Values from experiment

Task: give the experimental result for GaAs (F-43m, zincblende, parallel to [100], light holes, 10 K).
Answer: hole mass 0.094 m_e

Q: What hole mass has been measured for CdS (300 K)?
A: 0.8 m_e.